According to lab measurements, AlN (P63mc, wurtzite) has a unit cell of a = 3.125 Å, c = 4.99 Å.
According to lab measurements, CaZrO3 (orthorhombic perovskite) has a unit cell of a = 5.587 Å, b = 5.758 Å, c = 8.008 Å.